Measured properties

| compound | unit cell, measured |
|---|---|
| ZrO2 (ceramic, monoclinic (baddeleyite), 298 K) | a = 5.145 Å, b = 5.209 Å, c = 5.312 Å |
| Na0.66Li0.22Ti0.78O2 (trigonal) | a = 2.993 Å, c = 10.954 Å |